Values from experiment

formula & method & isomer shift [mm/s] \\
\hline
Te (dilute 197Au impurity in the host lattice, against metallic gold, for Au) & experiment & 1.9 \\
FeC0.076 (Fm-3m, austenite, vs alpha-Fe at room temperature; Fe with C only in second shell (ordered-model fit), for Fe) & experiment & 0.05 \\
KAl3Si3O10(OH)2 (muscovite, relative to Fe metal; Fe3+ impurity, typical value, for Fe, 298 K) & experiment & 0.4 \\
(Y0.70Ca0.30)Sr2Cu2.78Fe0.01(PO4)0.21O6.16 (Pmmm, polycrystal, vs metallic Fe at RT; species H, Fe with P near neighbour, for Fe, 298 K) & experiment & -0.166 \\
TbFe4B4 (R1+eFe4B4 tetragonal (eta phase), relative to iron at room temperature; approximate formula, slight rare-earth excess, for Fe, 300 K) & experiment & 0.018 \\
SiI4 (129I resonance, relative to ZnTe source, for I, 85 K) & experiment & 0.26 \\
TeO2 (relative to I-125 in Cu source, for Te) & experiment & 0.7 \\
K2FeO4 (relative to 57Co in stainless steel source, for Fe, 298 K) & experiment & -0.79 \\
RbFeF4 (α, relative to α-Fe at room temperature, for Fe, 90 K) & experiment & 0.545 \\
NpAl2 (237Np, against NpO2(UO2) source, for Np, 4.2 K) & experiment & 6.7 \\
Fe4(Fe(CN)6)3 (Turnbull's blue, low-spin Fe(II) site, relative to Fe metal, for Fe, 77 K) & experiment & -0.07 \\
Ca1.2Ce0.5La0.2Al1.7Fe1.2Si3O12(OH) (epidote, relative to Fe; octahedral Fe3+, for Fe, 298 K) & experiment & 0.35 \\
FeAl (Pm-3m, powder, B2, against alpha-Fe; B2 singlet in as-sintered two-phase Fe64Al36 sample, for Fe, 298 K) & experiment & 0.264 \\
Cr0.1Co0.4Zn0.5Fe2O4 (Fd-3m, spinel, against metallic iron, tetrahedral A site, for Fe, 298 K) & experiment & 0.147 \\
Y0.84Sr2.16Cu2.77Fe0.01(SO4)0.22O6.12 (Pmmm, relative to iron metal; species D', 13% of spectral area, for Fe, 298 K) & experiment & -0.097 \\
CsSnBr3 (perovskite, relative to BaSnO3, for Sn, 295 K) & experiment & 3.89 \\